{"formula": "ZnO (hexagonal)", "source": "measured", "melting point [K]": 2248}
{"formula": "UN (under 1 bar N2)", "source": "measured", "melting point [K]": 3035}
{"formula": "Cu2SiS3 (high-temperature phase)", "source": "measured", "melting point [K]": 1200}
{"formula": "S", "source": "measured", "melting point [K]": 394}
{"formula": "CsI (cubic)", "source": "measured", "melting point [K]": 898}
{"formula": "CaAl2O4", "source": "measured", "melting point [K]": 1878}
{"formula": "PdNa2P2O7", "source": "measured", "melting point [K]": 1113}
{"formula": "ZnNa2P2O7 (congruent)", "source": "measured", "melting point [K]": 1054}